Values from experiment

[measured] HgBa2CaCu2O6 (Hg-1212, tetragonal): unit cell = c = 12.7 Å
[measured] MnFe2O4 (Fd-3m, spinel): unit cell = a = 8.57 Å
[measured] Ir2Al5 (P23, 1/0 cubic approximant): unit cell = a = 7.7 Å
[measured] Cu8GeS6 (α, orthorhombic, smaller cell setting): unit cell = a = 7.045 Å, b = 6.966 Å, c = 9.87 Å
[measured] Cu2TiZn (Pm-3m, B2): unit cell = a = 2.96 Å
[measured] InN (300 K): unit cell = a = 3.545 Å
[measured] YbGaZn2O5 (P63/mmc, (1,2)-type): unit cell = a = 3.378 Å, c = 21.98 Å
[measured] CdSb (B_e (CdSb type)): unit cell = a = 6.469 Å, b = 8.251 Å, c = 8.522 Å